Reported measurements

## MnTe (P63/mmc, B8)
Measured results
Néel temperature: 310 K

## GdMo6Se8
Measured results
Néel temperature: 0.75 K

## Ce2RhIn8 (P4/mmm, Ho2CoGa8 type)
Measured results
Néel temperature: 2.8 K

## EuFe0.8Co0.2O3
Measured results
Néel temperature: 524 K

## Hg2Ru2O7 (pyrochlore, coincides with metal-insulator transition)
Measured results
Néel temperature: 107 K

## CrSBr (4-layer exfoliated flake)
Measured results
Néel temperature: 139 K

## YbNi3Al9
Measured results
Néel temperature: 3.4 K

## MnGeO3 (R-3, ilmenite)
Measured results
Néel temperature: 120 K

## TbGa2 (P6/mmm, AlB2 type)
Measured results
Néel temperature: 18 K

## Ag0.5Al0.5Cr2S4
Measured results
Néel temperature: 7 K

## CeTl3 (Pm-3m, AuCu3 type)
Measured results
Néel temperature: 3.9 K

## Eu
Measured results
Néel temperature: 90 K

## Mn3Ag0.2Ni0.8N (Pm-3m, polycrystal, antiperovskite, approximate; spin reorientation near 90 K)
Measured results
Néel temperature: 280 K

## (CoCl)LaNb2O7
Measured results
Néel temperature: 61 K

## TbIr2Si2 (P4/nmm, CaBe2Ge2 type)
Measured results
Néel temperature: 13 K

## PrRu2P2
Measured results
Néel temperature: 25 K

## Fe2TeO6 (powder, maximum temperature of magnetoelectric effect)
Measured results
Néel temperature: 210 K

## CeCu2Si2 (spin-density-wave A phase)
Measured results
Néel temperature: 0.7 K

## Nd
Measured results
Néel temperature: 20 K

## Sr2CoMoO6 (I4/m, tetragonal double perovskite, stoichiometric)
Measured results
Néel temperature: 37 K

## EuCr0.2Fe0.8O3
Measured results
Néel temperature: 497 K

## Nb2Co4O9 (P-3c1, corundum type)
Measured results
Néel temperature: 27 K

## Dy3Ga5O12
Measured results
Néel temperature: 0.37 K

## BiFeO3 (rhombohedrally distorted perovskite, from Brillouin curve of hyperfine field)
Measured results
Néel temperature: 640 K

## Cr (film, 50 nm epitaxial film on MgO, sample 3, high resistivity)
Measured results
Néel temperature: 285 K

## UO2 (first order, coincident with structural transition)
Measured results
Néel temperature: 31 K

## MnCl2(H2O)4 (approximate)
Measured results
Néel temperature: 1.7 K

## La0.95Sr0.05MnO3
Measured results
Néel temperature: 139 K

## Cr0.8Al1.2O3
Measured results
Néel temperature: 50 K

## TbCo2Ge2 (I4/mmm, powder, ThCr2Si2 type)
Measured results
Néel temperature: 31 K

## YMnO3 (hexagonal)
Measured results
Néel temperature: 71 K

## (NH3)KRb2C60 (approximate)
Measured results
Néel temperature: 76 K